Reported measurements

[experimental] YBa2Cu2.87Al0.13O7 (nominal O7, oxygen content not determined): unit cell = a = 3.843 Å, b = 3.859 Å, c = 11.667 Å
[experimental] AgCN (R3m): unit cell = a = 6.01 Å, c = 5.27 Å
[experimental] Hf (Im-3m, β (bcc), above 1995 °C): unit cell = a = 3.61 Å
[experimental] Li2MnSiO4 (Pmnb orthorhombic): unit cell = a = 6.307 Å, b = 10.754 Å, c = 5.009 Å
[experimental] GeSe0.5Te0.5 (cubic, 895 K): unit cell = a = 5.889 Å
[experimental] Cu3N (Pm-3m, anti-ReO3 type, 300 K): unit cell = a = 3.819 Å
[experimental] Sn (Fd-3m, α (gray tin, diamond cubic), 298 K): unit cell = a = 6.489 Å
[experimental] Al2O3 (R-3c): unit cell = a = 4.763 Å
[experimental] Zn2Mg (P63/mmc, MgZn2 type (C14)): unit cell = a = 5.21 Å, c = 8.54 Å
[experimental] Np (γ, bcc, high-temperature phase): unit cell = a = 3.52 Å
[experimental] Mg2Al2SiO5(OH)4 (amesite, triclinic, triclinic cell, alpha 102.11 deg): unit cell = a = 5.31 Å, b = 9.21 Å, c = 14.4 Å
[experimental] Ni2MnSb (Fm-3m, L21, 298 K): unit cell = a = 6.004 Å
[experimental] Zn2GaSe3Cl (cubic): unit cell = a = 5.595 Å
[experimental] PdSb (P63/mmc, NiAs type): unit cell = a = 4.08 Å
[experimental] SrC2 (C11, face-centred tetragonal cell): unit cell = a = 5.81 Å, c = 6.68 Å
[experimental] SiC (R3m, 15R): unit cell = c = 37.5 Å
[experimental] LaTiO3 (orthorhombic perovskite): unit cell = a = 5.637 Å, b = 5.619 Å, c = 7.916 Å
[experimental] BaFeSi4O10 (gillespite): unit cell = a = 7.495 Å, c = 16.05 Å
[experimental] CoSi2 (Fm-3m, CaF2 type (C1)): unit cell = a = 5.367 Å
[experimental] Co3S4 (Fd-3m, spinel): unit cell = a = 9.416 Å
[experimental] As (R-3m, arsenic type): unit cell = a = 3.768 Å, c = 10.574 Å
[experimental] Ti2Ga (P63/mmc, B8_2 (Ni2In type)): unit cell = c = 5.501 Å
[experimental] KZn13 (Fm-3c, NaZn13 type): unit cell = a = 12.38 Å
[experimental] BaTiO3 (tetragonal, 273 K): unit cell = a = 3.992 Å, c = 4.035 Å
[experimental] ErMo6S8 (R-3, rhombohedral, hexagonal axes): unit cell = a = 9.09 Å, c = 11.23 Å
[experimental] LiFePO4 (powder, olivine): unit cell = a = 10.329 Å, b = 6.009 Å, c = 4.695 Å
[experimental] PuP (Fm-3m, rocksalt, in equilibrium with plutonium): unit cell = a = 5.656 Å
[experimental] Mg3As2 (Ia-3, D5_3 (bixbyite type)): unit cell = a = 12.33 Å
[experimental] Li (Im-3m, bcc, higher-temperature allotrope): unit cell = a = 3.51 Å
[experimental] Cr2Ta (P63/mmc, MgZn2 type (C14), high-temperature phase): unit cell = a = 4.925 Å, c = 8.062 Å
[experimental] Mo2B5 (R-3m, D8i (Mo2B5 type)): unit cell = a = 3.01 Å, c = 20.93 Å
[experimental] Mg(OH)2 (P-3m1, brucite): unit cell = a = 3.125 Å, c = 4.75 Å